Laboratory data

composition & method & electron mobility [cm²/(V s)] \\
\hline
GaAs (high-purity, undoped) & experiment & 8500 \\
Mn0.63Ti0.31O (Fm-3m, ceramic, NaCl type, Hall, 298 K) & experiment & 0.22 \\
GaAs (300 K) & experiment & 7000 \\
CuInSe2 (298 K) & experiment & 1000 \\
CdIn2S4 & experiment & 56 \\
GaAs (1e+13 carriers per cm³, n-type, read from a mobility versus doping plot, 300 K) & experiment & 8000 \\
CdGa2Se4 (I-4, thiogallate, rough value, 298 K) & experiment & 33 \\
InSb (1.2e+15 carriers per cm³, n-type, ohmic (low field), 77 K) & experiment & 260000 \\
InAs (F-43m, 1e+19 carriers per cm³, zincblende, approximate, doping about 1e19 cm-3, 77 K) & experiment & 20000 \\
In2O3 (film, 1.2e+21 carriers per cm³, Sn-doped (ITO)) & experiment & 12 \\
GaAs (very lightly doped limit, 300 K) & experiment & 8800 \\
Ge (approximate value, 300 K) & experiment & 3900 \\